Laboratory data

Experiments find that Mn3O4 (powder, tetragonal, solvothermal synthesis at 200 C) has a unit cell of a = 5.775 Å, c = 9.453 Å. Experiment gives Ni10P3Sn5 (Ni10P3Sn5 type, triclinic) a unit cell of b = 8.41 Å. Experiment gives Pt(NH3)5Cl4(H2O) a unit cell of a = 20.5 Å, c = 6.64 Å. Experiment gives CaHPO4(H2O)2 (powder, brushite) a unit cell of a = 5.814 Å, b = 15.169 Å, c = 6.24 Å.